Experiment gives S (standard enthalpy of atomization) a cohesive energy of 277 kJ/mol. Experiment gives Dy (enthalpy of sublimation at 298 K, 298 K) a cohesive energy of 290 kJ/mol. Experiment gives Ca (fcc, atomisation enthalpy at 298 K, 298 K) a cohesive energy of 177 kJ/mol. Experiments find that Be (atomisation enthalpy at 298 K, 298 K) has a cohesive energy of 324 kJ/mol.